- NbC ((100) face, Meyer hardness, 1.08 HV): Vickers hardness (measured) 25.92 GPa
- Ta (Im-3m, bcc, Meyer hardness, 1.08 HV): Vickers hardness (measured) 0.972 GPa
- Fe2.5Co71.5Mn3Si8B15 (amorphous): Vickers hardness (measured) 8.8 GPa
- SiC (ceramic, 6H, hot pressed with 0.5 wt% B4C, 2 wt% C, 95% 6H and 5% 15R, 1 kgf load): Vickers hardness (measured) 25.7 GPa
- Dy0.66Si9Al3O1N15 (ceramic, α-SiAlON, nominal composition, some AlN' grains, hot pressed 1620 C 120 min, 298 K): Vickers hardness (measured) 20.53 GPa
- BN (cubic): Vickers hardness (measured) 62 GPa
- TiB2 (298 K): Vickers hardness (measured) 28.5 GPa
- Al2O3 (ceramic, α, commercial sintered ceramic, 99.7% purity, HV 0.2): Vickers hardness (measured) 15.8 GPa
- Al2O3 (298 K): Vickers hardness (measured) 24 GPa
- (ZrO2)0.97(Y2O3)0.03 (ceramic, tetragonal, coated starting powder): Vickers hardness (measured) 12.97 GPa
- Al: Vickers hardness (measured) 0.15 GPa
- B4C (ceramic, sintered): Vickers hardness (measured) 44.2 GPa
- (ZrO2)0.97(Y2O3)0.03 (ceramic, tetragonal, grain size 0.3 um, 0.13-0.33% porosity, 295 K): Vickers hardness (measured) 12.7 GPa
- Ti2SC (polycrystal, spark plasma sintered): Vickers hardness (measured) 6.7 GPa
- Cr (bcc): Vickers hardness (measured) 1.06 GPa
- MgO: Vickers hardness (measured) 7.5 GPa